Ni | lab-measured | Young's modulus 206.43 GPa
Au (bulk value) | lab-measured | Young's modulus 80 GPa
Cu6Sn5 (polycrystal) | lab-measured | Young's modulus 124 GPa
TiN (298 K) | lab-measured | Young's modulus 450 GPa
ZnS | lab-measured | Young's modulus 85.5 GPa
Cu (polycrystal, electrolytic tough pitch copper, about 99.95% Cu) | lab-measured | Young's modulus 117 GPa
Mg (polycrystal, hcp, as-cast and wrought) | lab-measured | Young's modulus 45 GPa
Cu (electrolytic (ETP) copper, typical value, 298 K) | lab-measured | Young's modulus 120 GPa